- CdF2 (for Cd-F): bond length (lab-measured) 2.333 Å
- Ni3Al (Pm-3m, L1_2 (γ'), from lattice parameter, a/sqrt2, for Ni-Al, 298 K): bond length (lab-measured) 2.524 Å